Researchers measured AlDyNi (P-62m, polycrystal, Fe2P type) and found that its Curie-Weiss temperature is 30 K.
Researchers measured MgNi0.6Zn1.4 (Fd-3m, MgCu2 type, from interpolated susceptibility data, 81-293 K, no diamagnetic correction) and found that its Curie-Weiss temperature is -385 K.
When NiSiF6(H2O)6 (in the basal plane) is measured, the Curie-Weiss temperature is 0.085 K.
Researchers measured DyCu2Ge2 and found that its Curie-Weiss temperature is -15 K.
When CeZn5 (P6/mmm, CaCu5 type) is measured, the Curie-Weiss temperature is -44 K.
When NiTe (90 to 600 K) is measured, the Curie-Weiss temperature is -1100 K.
When V3O5 (monoclinic, high-temperature, above the 430 K transition) is measured, the Curie-Weiss temperature is -256 K.
When Ba3Cu2O4Cl2 (Pmma, same for all three axes within error) is measured, the Curie-Weiss temperature is 21 K.
Researchers measured Eu (fit 140-300 K) and found that its Curie-Weiss temperature is 108 K.
Researchers measured MnP (fit above 291.5 K) and found that its Curie-Weiss temperature is 312 K.
When Rh2MnSb (tetragonal) is measured, the Curie-Weiss temperature is 312 K.
When PuSb (Fm-3m, NaCl type) is measured, the Curie-Weiss temperature is 90 K.
Researchers measured Nd(NO3)3 and found that its Curie-Weiss temperature is -49 K.
When YFe2O4 (oxygen-deficient, non-stoichiometric) is measured, the Curie-Weiss temperature is -400 K.
When V2O4 (rutile) is measured, the Curie-Weiss temperature is -720 K.
Researchers measured MnNi0.85Fe0.15Ge (P63/mmc, polycrystal, Ni2In type, annealed melt-spun ribbon, paramagnetic region above 300 K) and found that its Curie-Weiss temperature is 227 K.
Researchers measured Cd0.4Mn2.6O4 and found that its Curie-Weiss temperature is -550 K.
Researchers measured CeHg3 (P63/mmc, MgCd3 type) and found that its Curie-Weiss temperature is -53 K.
Researchers measured GdRu4P12 (Im-3, filled skutterudite, positive although order is antiferromagnetic) and found that its Curie-Weiss temperature is 23 K.
Researchers measured YbAl3 (nonlinear inverse susceptibility, variable valency) and found that its Curie-Weiss temperature is -300 K.
Researchers measured CeOs4Sb12 (Im-3, filled skutterudite) and found that its Curie-Weiss temperature is 6 K.
Researchers measured CeCd (Pm-3m, CsCl type, sample with excess rare earth) and found that its Curie-Weiss temperature is 12 K.
Researchers measured Fe2VO4 (Fd-3m, spinel, asymptotic, from Néel hyperbola fit) and found that its Curie-Weiss temperature is -550 K.
Researchers measured Bi0.5Sr0.5Fe0.5Cr0.25Nb0.25O3 (ceramic, double perovskite, depends on preparation) and found that its Curie-Weiss temperature is 145 K.